Laboratory data

Experiment gives Cu2O (298.15 K) a formation enthalpy of -167 kJ/mol.
Experiment gives U3Si5 (hexagonal) a formation enthalpy of -354 kJ/mol.
Experiment gives Na3UO4 (cubic, 298 K) a formation enthalpy of -2020 kJ/mol.
Experiments find that FeSe (P63/mmc, NiAs type, 298 K) has a formation enthalpy of -75 kJ/mol.
Experiment gives Al2O3(H2O) (diaspore, 298 K) a formation enthalpy of -2000 kJ/mol.
Experiments find that Na2SO4(H2O)10 (298 K) has a formation enthalpy of -4330 kJ/mol.
Experiments find that TiO (α, 298 K) has a formation enthalpy of -543 kJ/mol.
Experiments find that Ir2S3 (orthorhombic) has a formation enthalpy of -245 kJ/mol.